Reported measurements

Ag (approximate, 298 K) by measurement -> thermal conductivity 420 W/(m K)
Fe2V0.9Zr0.1Al0.8Si0.2 (total) by measurement -> thermal conductivity 10 W/(m K)